Laboratory data

Cs2KScCl6 (Fm-3m, elpasolite (cubic K2NaAlF6 type)) | measured | unit cell a = 10.88 Å
PrMn4Al8 (I4/mmm, CeMn4Al8 type) | measured | unit cell a = 8.96 Å, c = 5.14 Å
MgTe2 | measured | unit cell a = 7.03 Å
La0.5Ca0.3MnO3 (orthorhombic perovskite, 298 K) | measured | unit cell a = 5.43 Å, b = 5.45 Å, c = 7.65 Å
C (α-carbyne) | measured | unit cell a = 8.92 Å, c = 15.36 Å
V5Se8 (mC26, F2/m setting) | measured | unit cell a = 11.86 Å, b = 6.96 Å, c = 11.74 Å
Al2Se3 (P63mc, wurtzite) | measured | unit cell a = 3.9 Å, c = 6.3 Å
Ag3Hg4 (D8_1-3) | measured | unit cell a = 10.02 Å
Mn1.9Cr0.1O3 (orthorhombic low-temperature modification, 183 K) | measured | unit cell a = 9.4 Å, b = 9.41 Å, c = 9.38 Å
AlCu2Mn (Fm-3m, Cu2AlMn type (L21), high-temperature phase) | measured | unit cell a = 5.95 Å
KFeSi3O8 (high sanidine, 298 K) | measured | unit cell a = 8.69 Å, b = 13.12 Å, c = 7.32 Å
Sc5Rh4Si10 (P4/mbm, Sc5Co4Si10 type) | measured | unit cell c = 4.04 Å